formula	Knoop hardness (measured) [kgf/mm²]
B4C (HK0.1, 298 K)	2950
Be (hcp, 98.8% purity)	270
Si3N4 (ceramic, hot-pressed)	1600
Ta2C (β, hexagonal)	1000
SrF2 (Fm-3m, fluorite)	130
Al23O27N5 (Alon)	1900
WC	2080
HfN (cubic)	1700
InAs	390
LiF (600 g load)	110
ZnSe	138
TiO2 (rutile)	880
AlSb (25 g load, orientation-dependent)	360
SiC (typical value)	2585
Si (300 K)	1000
ThO2 (ceramic, typical value)	700
SiC (25 g load)	2880
GaAs (100 g load, average over orientations)	590
Si3N4	3500
InSb (F-43m, zincblende, 300 K)	223
ZrN (100 g load, approximate)	1500
SiO2 (amorphous, fused silica, 0.2 kg load)	500
SiO2 (amorphous, approximate)	500
MgF2 (polycrystal)	576